Reported measurements

Q: What linear thermal expansion coefficient has been measured for YB6 (mean from 293 K to between 773 and 1073 K, 293 K)?
A: 6.2 10⁻⁶/K.

Task: give the experimental result for Al (rounded engineering value).
Answer: linear thermal expansion coefficient 23.4 10⁻⁶/K

Task: give the experimental result for Mg2SiO4 (ceramic, forsterite, 500 K).
Answer: linear thermal expansion coefficient 10.3 10⁻⁶/K

Q: What linear thermal expansion coefficient has been measured for Nb5Si3 (I4/mcm, powder, Cr5B3 type, along c, 293 to 773 K)?
A: 8.4 10⁻⁶/K.

Task: give the experimental result for RbAlSi2O6 (leucite type, 1073 to 1473 K).
Answer: linear thermal expansion coefficient -6 10⁻⁶/K

Task: give the experimental result for Al0.2Zr0.9Mg0.9W3O12 (powder, orthorhombic, after release of crystal water, along b, 403 to 923 K).
Answer: linear thermal expansion coefficient 4.42 10⁻⁶/K

Q: What linear thermal expansion coefficient has been measured for SiO2 (quartz, mean across the alpha-beta transition, in the basal plane, 273 to 1003 K)?
A: 24 10⁻⁶/K.

Task: give the experimental result for ZrSiO4.
Answer: linear thermal expansion coefficient 4.2 10⁻⁶/K